Experiments find that Mn3Al2Si3O12 (Ia-3d, spessartine garnet, from unit cell) has a density of 4.2 g/cm³.
Experiment gives Bi2MoO6 (γ'', orthorhombic, metastable) a density of 7.8 g/cm³.
Experiments find that CoF2 has a density of 4.5 g/cm³.
Experiments find that Ca2SiO4 (β) has a density of 3.3 g/cm³.
Experiment gives MoF3 a density of 4.6 g/cm³.
Experiment gives Cr3Si (Pm-3n, A15) a density of 6.5 g/cm³.
Experiment gives TlLuTe2 (R-3m, α-NaFeO2 type) a density of 7.7 g/cm³.
Experiment gives U(SO4)2 (specific gravity) a density of 4.6 g/cm³.
Experiment gives NiCl2(H2O)2 a density of 2.6 g/cm³.
Experiments find that K3Cu(NO2)5 (Pnma) has a density of 2.5 g/cm³.
Experiments find that Cu2O (cuprite) has a density of 6.2 g/cm³.
Experiment gives S (α, 333 K) a density of 2 g/cm³.
Experiments find that HIO3 (α) has a density of 4.6 g/cm³.
Experiments find that K2NaAlF6 (Pa-3, elpasolite) has a density of 3 g/cm³.
Experiments find that La13Ga8Sb21 (hexagonal, calculated from X-ray cell) has a density of 6.9 g/cm³.
Experiment gives Sr(Cr0.5W0.5)O3 (perovskite-type) a density of 7 g/cm³.
Experiment gives MoCl4 a density of 3.2 g/cm³.
Experiment gives HgI2 (α (red, tetragonal), 298 K) a density of 6.4 g/cm³.
Experiments find that K (solid at melting point, 336.53 K) has a density of 0.85 g/cm³.
Experiments find that SiC (true density, 98% SiC) has a density of 3.2 g/cm³.
Experiment gives V7Al45 a density of 3.1 g/cm³.
Experiment gives ZnO (zincite, mineral, given as specific gravity) a density of 5.7 g/cm³.
Experiment gives Au0.448Pd0.552 a density of 16 g/cm³.
Experiments find that InPO4(H2O)2 (β, monoclinic, calculated from X-ray cell) has a density of 3.3 g/cm³.
Experiments find that Nb2N (hexagonal) has a density of 8.3 g/cm³.
Experiments find that Er3Al5O12 (garnet) has a density of 6.4 g/cm³.
Experiments find that Be (fiber or wire, from specific gravity) has a density of 1.8 g/cm³.
Experiments find that MgFeCa18H2(PO4)14 (R3c, whitlockite) has a density of 3.1 g/cm³.
Experiments find that Cu4SnS4 (Pnma) has a density of 4.9 g/cm³.
Experiments find that H2O (ice, solid at melting point, 273 K) has a density of 0.92 g/cm³.
Experiments find that NH4Cl (Pm-3m, CsCl type, 293 K) has a density of 1.5 g/cm³.
Experiments find that MgAl2O4 (Fd-3m, powder, spinel, true density, calcined at 1400 C) has a density of 3.6 g/cm³.